Measured properties

formula	cohesive energy (measured) [eV per atom]
CoTe2 (marcasite, atomization enthalpy at 298 K, 298 K)	3.1
Fe (sublimation energy at 0 K, 0 K)	4.19
Fe (sublimation energy)	4.29
MnI2	2.64